Experiments find that NaCl (300 K) has a shear modulus of 15 GPa.
Experiments find that LiYF4 has a shear modulus of 32 GPa.